By experiment, one obtains for V2O5 (E parallel to c, extrapolated to 0 K, along c, 0 K) an optical gap of 2.49 eV.

By experiment, one obtains for BaTaO2N (powder, optical absorption edge) an optical gap of 1.9 eV.

Measurements on ZnO (film, spin-cast from aqueous ammine-hydroxo zinc solution, annealed at 80 C, optical transmission) yield an optical gap of 3.45 eV.

By experiment, one obtains for PbS (intrinsic absorption edge, 298 K) an optical gap of 0.39 eV.

By experiment, one obtains for Al2O3 (film, ALD film, Tauc extrapolation, spectroscopic ellipsometry) an optical gap of 6.4 eV.

Measurements on AlSb (optical absorption edge, 300 K) yield an optical gap of 1.6 eV.

Measurements on Al0.78Ga0.22N (film, heavily Si-doped, band-to-band excitation peak, photoluminescence excitation, 298 K) yield an optical gap of 5.2 eV.

By experiment, one obtains for MgO an optical gap of 7.7 eV.

Measurements on WO3 (powder, from absorption edge at 489.5 nm, UV-Vis diffuse reflectance) yield an optical gap of 2.53 eV.

By experiment, one obtains for BiCuSe0.96Te0.04O (polycrystal, optical absorption, 298 K) an optical gap of 0.78 eV.

By experiment, one obtains for GaInO3 (film, 1.9e+20 carriers per cm³, degenerate n-type) an optical gap of 3.3 eV.

By experiment, one obtains for Se (trigonal, approximate, edge at absorption coefficient 1e5 cm-1) an optical gap of 2.0 eV.

By experiment, one obtains for TiO2 (amorphous, film, LPCVD at 200 C, optical absorption) an optical gap of 3.44 eV.

By experiment, one obtains for Si (amorphous, film, hydrogenated a-Si:H, about 14-17% H, plasma deposited at 300 C, optical transmission) an optical gap of 1.78 eV.

By experiment, one obtains for Cu2ZnSnSe4 (film, solar cell absorber, linear extrapolation, quantum efficiency edge) an optical gap of 0.9 eV.

Measurements on ZnS (F-43m, powder, sphalerite, synthetic, linear extrapolation of edge, UV-Vis diffuse reflectance) yield an optical gap of 3.4 eV.

By experiment, one obtains for ZnO (P63mc, film, wurtzite, Sn-doped, spray pyrolysis, direct, Tauc plot) an optical gap of 3.28 eV.

Measurements on Ag2Ga2SiS6 (200 K) yield an optical gap of 2.39 eV.

By experiment, one obtains for Ti2O3 (R-3c, corundum, low-temperature semiconducting state) an optical gap of 0.2 eV.

Measurements on As2Se3 (amorphous, bulk glass, 300 K) yield an optical gap of 1.73 eV.

By experiment, one obtains for CdTe (film, cubic, as-deposited, 200 ppm I in bath, optical absorption, 298 K) an optical gap of 1.56 eV.

Measurements on Fe2O3 (R-3c, α, onset of high optical absorption) yield an optical gap of 2.1 eV.

Measurements on LiTaO3 (powder, solid state reaction, 1147 °C, UV-Vis absorption edge extrapolation) yield an optical gap of 4.63 eV.

By experiment, one obtains for CdO (undoped) an optical gap of 2.3 eV.